Experiment gives Ni0.587Fe0.413 (cooled at 1.2 C/h, more nearly ordered, along [111], 298 K) a saturation magnetostriction of 20 10⁻⁶.
Experiments find that Fe0.81Ga0.19 (polycrystal, A2, directionally grown rod, 720 mm/h, along rod axis, medium <001> texture, 74.1 MPa compressive prestress) has a saturation magnetostriction of 258 10⁻⁶.
Experiments find that Ni (polycrystal, fcc, longitudinal (parallel to field), as cast, 298 K) has a saturation magnetostriction of -35 10⁻⁶.
Experiment gives Co (300 K) a saturation magnetostriction of -60 10⁻⁶.
Experiments find that Ni (purity above 98%) has a saturation magnetostriction of -40 10⁻⁶.
Experiment gives Fe79B17Si4 (amorphous, film, as-deposited, rf sputtered on glass) a saturation magnetostriction of 43 10⁻⁶.
Experiment gives CoFe2O4 (polycrystal, approximate value, 298 K) a saturation magnetostriction of -200 10⁻⁶.
Experiment gives Fe80B20 (amorphous, as-quenched ribbon) a saturation magnetostriction of 30 10⁻⁶.
Experiment gives Ni0.388Fe0.612 (40 wt% Ni, along [100]) a saturation magnetostriction of -7 10⁻⁶.
Experiments find that CoFe2O4 (polycrystal, non-oriented polycrystal, 298 K) has a saturation magnetostriction of -110 10⁻⁶.
Experiments find that MnFe2O4 (Fd-3m, spinel, along [111], 298 K) has a saturation magnetostriction of 6.5 10⁻⁶.
Experiment gives Mn0.6Zn0.3Fe2.1O4 (along [100], 298 K) a saturation magnetostriction of -14 10⁻⁶.